Experimental results

GaP (F-43m, sphalerite, average between LO phonon and gap (n infinity), 298 K) was studied experimentally, and its refractive index equals 3.02.
As measured, ZnO (at 633 nm, along c) is found to have a refractive index of 2.011.
SiO2 was studied experimentally, and its refractive index equals 1.5.
NaNO2 (at 1529.5 nm, greatest principal value) was studied experimentally, and its refractive index equals 1.616.